Values from experiment

[experimental] Yb (Fm-3m, fcc): cohesive energy = 151 kJ/mol